[experimental] Na2Ti6O13 (powder): band gap = 3.5 eV